{"formula": "LiTaO3", "source": "measured", "density [g/cm³]": 7.5}
{"formula": "Eu5Sn3S12 (Pmc21, directly measured, not X-ray density)", "source": "measured", "density [g/cm³]": 5.2}
{"formula": "Pt (fcc)", "source": "measured", "density [g/cm³]": 22}
{"formula": "Gd3Al2Ga3O12 (garnet, Ce-doped)", "source": "measured", "density [g/cm³]": 6.6}